Q: What unit cell has been measured for NbC0.884 (Fm-3m, NaCl type)?
A: a = 4.469 Å.

Task: give the experimental result for Ni2TiIn (Fm-3m, Cu2MnAl type).
Answer: unit cell a = 6.099 Å